Measured properties

| formula | band gap [eV], experimental |
|---|---|
| GaAs (direct, high purity, 298 K) | 1.42 |
| GaAs0.55P0.45 (at direct-indirect crossover composition) | 1.98 |
| CuInS2 (I-42d, chalcopyrite, direct, bulk) | 1.53 |
| ZnTe (F-43m, zincblende, direct, 300 K) | 2.25 |
| Ga0.5In0.5P (film, CuPt-ordered, ordered, grown at 650 C, photoluminescence, 300 K) | 1.85 |
| Bi0.88Sb0.12 (thermal gap from electrical measurements) | 0.01 |
| CoSbS (thermal gap from high-temperature resistivity, Arrhenius fit of resistivity) | 0.69 |
| PbTe (direct, 300 K) | 0.31 |
| ZnS (F-43m, zinc blende, direct, 300 K) | 3.72 |
| As2S3 | 2.2 |
| CdTe (0 K) | 1.6 |
| Si (extrapolated to 0 K, optical measurements, 0 K) | 1.14 |
| Si0.7Ge0.3 (amorphous, film, hydrogenated and fluorinated, glow-discharge film) | 1.4 |
| Si (liquid helium temperature, 4.2 K) | 1.17 |
| ZnS (P63mc, wurtzite, direct, E0 peak in absorption index, E perpendicular to c, Kramers-Kronig of reflectivity, 298 K) | 3.78 |
| GaP (low-temperature value used in luminescence analysis) | 2.35 |
| GaP (zincblende) | 2.26 |
| AlSb (0 K) | 1.55 |
| GaAs0.47P0.53 (direct, at direct-indirect crossover) | 2.0 |
| CdTe (low temperature) | 1.6 |
| Tb2Sn2Se7 | 1.3 |
| Gd2Cl3 (electrical conductivity) | 1.1 |
| InAs (zincblende, 0 K) | 0.41 |
| RbCl (film, direct, Γ8- to Γ6+ interband transition, UV optical absorption, 10 K) | 8.5 |
| CuGaSe2 (film, cubic sphalerite, Cu-poor disordered film on glass, optical measurements) | 1.72 |
| HgIn2S4 (Fd-3m, spinel) | 2.0 |
| Se (300 K) | 1.85 |
| ZnTe (F-43m, zincblende, direct, 300 K) | 2.28 |
| Sn17Zn7P22I8 (clathrate-I, thermal gap from intrinsic conductivity, temperature-dependent conductivity) | 0.25 |
| GaAs (approximate value, 300 K) | 1.43 |
| NaI (film, from absorption step assigned to band-to-band transition, optical absorption, 20 K) | 5.8 |
| InN (P63mc, wurtzite, direct, low temperature) | 0.73 |